Experiment gives NiO (273 K) a thermal conductivity of 0.4 W/(cm K).
Experiment gives C (Fd-3m, diamond, approximate) a thermal conductivity of 22 W/(cm K).
Experiment gives Gd (along b, 298 K) a thermal conductivity of 0.1 W/(cm K).
Experiment gives Mn (4.2 K) a thermal conductivity of 0.0037 W/(cm K).
Experiment gives Pb (purity at least 99.9%, 80 K) a thermal conductivity of 0.407 W/(cm K).
Experiments find that HgSe has a thermal conductivity of 0.02 W/(cm K).
Experiment gives Mn15Si26 (1373 K) a thermal conductivity of 0.06 W/(cm K).
Experiments find that Mo (2000 K) has a thermal conductivity of 0.95 W/(cm K).
Experiment gives Mg2Si (polycrystal, grain size 86 nm, 303 K) a thermal conductivity of 0.039 W/(cm K).
Experiments find that MgAl2O4 (spinel, natural ruby spinel, Cr and Fe impurities, 128.87 K) has a thermal conductivity of 0.678 W/(cm K).
Experiment gives Be3Al2Si6O18 (P6/mcc, beryl, aquamarine variety, along c, 320.4 K) a thermal conductivity of 0.0544 W/(cm K).
Experiment gives CaCO3 (R-3c, calcite, in the basal plane, 83.2 K) a thermal conductivity of 0.158 W/(cm K).
Experiments find that Ga0.7In0.3As (polycrystal, 300 K) has a thermal conductivity of 0.066 W/(cm K).
Experiments find that Ge (lattice part, 300 K) has a thermal conductivity of 0.606 W/(cm K).
Experiment gives Au (purity at least 99.9%, 300 K) a thermal conductivity of 3.15 W/(cm K).
Experiment gives GaP (298 K) a thermal conductivity of 0.77 W/(cm K).
Experiments find that Ni (purity at least 99.9%, 2 K) has a thermal conductivity of 1.27 W/(cm K).
Experiment gives MgAl2O4 (Fd-3m, spinel, 298 K) a thermal conductivity of 0.24 W/(cm K).
Experiments find that SrTiO3 (94% dense, 298.2 K) has a thermal conductivity of 0.0724 W/(cm K).
Experiments find that Re (polycrystal, 373.2 K) has a thermal conductivity of 0.466 W/(cm K).
Experiment gives C (Fd-3m, film, diamond, CVD film) a thermal conductivity of 21 W/(cm K).
Experiment gives Au (800 K) a thermal conductivity of 2.92 W/(cm K).
Experiments find that C (Fd-3m, diamond, isotopically enriched, 99.9% 12C, HPHT, 298 K) has a thermal conductivity of 33.2 W/(cm K).
Experiment gives HfO2 (specimen density and purity not reported, 818.2 K) a thermal conductivity of 0.0163 W/(cm K).